## VAl6 (P63/mmc, hexagonal)
Experimental results
unit cell: a = 7.718 Å, c = 17.15 Å

## N2 (P63/mmc, β (hcp), 45 K)
Experimental results
unit cell: a = 4.047 Å, c = 6.683 Å

## CaCO3 (vaterite, monoclinic cell)
Experimental results
unit cell: a = 12.17 Å, b = 7.12 Å, c = 9.47 Å

## Fe
Experimental results
unit cell: a = 2.867 Å